Reported measurements

composition & method & elastic constant C12 [GPa] \\
\hline
TaC & experiment & 150 \\
MgSiO3 (perovskite, orthorhombic, adiabatic, 298 K) & experiment & 117 \\